Values from experiment

formula	unit cell (experimental)
SmFe4.4Ga7.6 (I4/mmm, ThMn12 type)	a = 8.738 Å, c = 5.104 Å
CdSnAs2 (I-42d, chalcopyrite)	a = 6.084 Å, c = 11.916 Å
YBa1.8La0.2Ni0.2Cu2.8O7 (powder, orthorhombic, nominal oxygen content, 7±δ)	a = 3.819 Å, b = 3.891 Å, c = 11.678 Å
SiS2	b = 5.6 Å
MnU3O10 (powder, hexagonal pseudo-cell (subcell), hydrothermal synthesis)	a = 3.73 Å, c = 4.12 Å
SrUO3 (orthorhombic perovskite type)	a = 6.01 Å, b = 8.6 Å, c = 6.17 Å
Cu2MnSn3S8 (cubic)	a = 10.416 Å
Rb2ZnCl4 (phase I, paraelectric orthorhombic, above 303 K)	a = 9.265 Å, b = 7.285 Å, c = 12.73 Å
(NH4)2CdFe(NO2)6 (J2_1 or related type, cubic)	a = 10.3 Å
VSe2 (P-3m1, 1T)	a = 3.36 Å, c = 6.09 Å
NiS (R3m, millerite)	a = 9.612 Å
In3Pd2 (P-3m1, D5_13 type)	a = 4.53 Å, c = 5.5 Å